HgO (orthorhombic, 298 K) was studied experimentally, and its standard entropy equals 70.2 J/(mol K).

Mo (298.15 K) was studied experimentally, and its standard entropy equals 28.605 J/(mol K).

CuSO4(H2O)5 (298.15 K) was studied experimentally, and its standard entropy equals 305 J/(mol K).

As measured, CuSO4 (298.15 K) is found to have a standard entropy of 113 J/(mol K).

As measured, OsP2 (298 K) is found to have a standard entropy of 84 J/(mol K).

Yb (Fm-3m, β, fcc, 298 K) was studied experimentally, and its standard entropy equals 59.9 J/(mol K).

As measured, Cu2Te (298 K) is found to have a standard entropy of 134.8 J/(mol K).

As measured, KMnO4 (298 K) is found to have a standard entropy of 172 J/(mol K).

Zn2TiO4 (tetragonal, 298 K) was studied experimentally, and its standard entropy equals 144.8 J/(mol K).

As measured, TiF4 (298 K) is found to have a standard entropy of 131.1 J/(mol K).

B (298 K) was studied experimentally, and its standard entropy equals 6 J/(mol K).

Ca(ClO4)2 was studied experimentally, and its standard entropy equals 233 J/(mol K).

As measured, BN (hexagonal, 298 K) is found to have a standard entropy of 15.37 J/(mol K).

As measured, ICl (298 K) is found to have a standard entropy of 97.9 J/(mol K).

Na2Si2O5 (298 K) was studied experimentally, and its standard entropy equals 164.1 J/(mol K).

Cu3BiSe3 (298 K) was studied experimentally, and its standard entropy equals 315 J/(mol K).

Fe4N was studied experimentally, and its standard entropy equals 156.06 J/(mol K).

NiCl2 (R-3m, 298 K) was studied experimentally, and its standard entropy equals 98.1 J/(mol K).

CoS0.89 (cubic, 298 K) was studied experimentally, and its standard entropy equals 51.5 J/(mol K).

As measured, SiO2 (tridymite, 298 K) is found to have a standard entropy of 43.93 J/(mol K).

Ag2S (α, 298 K) was studied experimentally, and its standard entropy equals 146 J/(mol K).

As measured, Ca(NO3)2(H2O)4 (298 K) is found to have a standard entropy of 375.3 J/(mol K).

FeTiO3 (ilmenite, 298 K) was studied experimentally, and its standard entropy equals 108.5 J/(mol K).

As measured, Se (298 K) is found to have a standard entropy of 42.258 J/(mol K).

Mn (298 K) was studied experimentally, and its standard entropy equals 32 J/(mol K).

As measured, Sb2S3 (298 K) is found to have a standard entropy of 182.2 J/(mol K).

SeO2 (298 K) was studied experimentally, and its standard entropy equals 66.7 J/(mol K).

As measured, BaO (298 K) is found to have a standard entropy of 72.07 J/(mol K).

As measured, Na4V2O7 (298 K) is found to have a standard entropy of 318.4 J/(mol K).

ICl3 (298 K) was studied experimentally, and its standard entropy equals 167 J/(mol K).

MgCO3 (R-3c, magnesite, assessed for consistency with phase equilibria, 298 K) was studied experimentally, and its standard entropy equals 65.21 J/(mol K).

As measured, Si (298 K) is found to have a standard entropy of 19 J/(mol K).